ZrO2 (monoclinic, 1229 K) by measurement -> monoclinic angle β 98.783 °
Pb2Cu(AsO4)(MoO4)(OH) (molybdofornacite) by measurement -> monoclinic angle β 109.17 °
NSSb2F11 (293 K) by measurement -> monoclinic angle β 91.89 °
TaON (ZrO2-type (monoclinic)) by measurement -> monoclinic angle β 99.56 °
Mg(NO3)2(H2O)6 (nitromagnesite) by measurement -> monoclinic angle β 92.99 °
Be2(AsO4)(OH)(H2O)4 (bearsite) by measurement -> monoclinic angle β 98 °
LuBr3(H2O)6 (monoclinic) by measurement -> monoclinic angle β 93.42 °
CdFeP2S6 (monoclinic) by measurement -> monoclinic angle β 107.26 °
FePO4(H2O)2 (phosphosiderite, P21/n setting) by measurement -> monoclinic angle β 90.6 °
FeAl2(SO4)4(H2O)22 (halotrichite) by measurement -> monoclinic angle β 101 °
Ba6Y2Al4O15 (monoclinic) by measurement -> monoclinic angle β 91.4 °
K8V8Mo4O36(H2O)12 by measurement -> monoclinic angle β 114.11 °
(K0.9Na0.1Rb0.1)2(Al0.6Li0.4)4(Li0.95Al0.05)2(Al1.3Si6.7)O20(OH)0.94F3.06 (lepidolite 2M2) by measurement -> monoclinic angle β 99.583 °
PbIn2Se4 (monoclinic) by measurement -> monoclinic angle β 94 °
TlSn2F5 (monoclinic) by measurement -> monoclinic angle β 90.07 °
Na2PdO3 (monoclinic, Li2MnO3 type) by measurement -> monoclinic angle β 99.5 °
Se (γ, monoclinic) by measurement -> monoclinic angle β 93.61 °
Sc7Cl10 by measurement -> monoclinic angle β 91.98 °
Ba(IO3)2(H2O) by measurement -> monoclinic angle β 92.13 °
NaFe(AsO4)F (maxwellite) by measurement -> monoclinic angle β 114.58 °
TlZrF5 by measurement -> monoclinic angle β 123.99 °
Ni3Sn4 (powder, Ni3Sn4 type) by measurement -> monoclinic angle β 103.65 °
Pb11Sb12S29 (dadsonite) by measurement -> monoclinic angle β 96.33 °
BiScO3 (monoclinic) by measurement -> monoclinic angle β 108.3 °